compound & method & melting point [°C] \\
\hline
Ce2Pb4Se7 (congruent) & experiment & 1080 \\
K3CeCl6 (β) & experiment & 628 \\
ZrC (face-centred cubic) & experiment & 3500 \\
ZrO2 & experiment & 2680 \\
CeS2 & experiment & 1680 \\
Al6Si2O13 (Pbam, mullite, congruent, nominal 3:2 composition) & experiment & 1850 \\
Hg (solid, 1807 data) & experiment & -39 \\
Th (approximate) & experiment & 1750 \\
Au0.622Ag0.378 (solidus temperature) & experiment & 1030 \\
TiN (nonstoichiometric compound) & experiment & 2950 \\
PuOs2 & experiment & 1500 \\
Y5Si3 & experiment & 1860 \\
CdI2 (CdI2 layered structure) & experiment & 387 \\
LuBr3 (R-3) & experiment & 1020 \\
Ni3S2 (incongruent, high-temperature nonstoichiometric form) & experiment & 806 \\
CF4 & experiment & -184 \\
ZrB2 (hexagonal) & experiment & 3200 \\
BaCl2 & experiment & 962 \\
Sm2O3 (cubic) & experiment & 2340 \\
MgO (Fm-3m, periclase) & experiment & 2840 \\
NH4F (hexagonal) & experiment & 238 \\
NaFe(SO4)2 (in high SO2 atmosphere) & experiment & 690 \\
K & experiment & 63 \\
Pb5Ge3O11 (congruent maximum, composition tentatively assigned) & experiment & 738 \\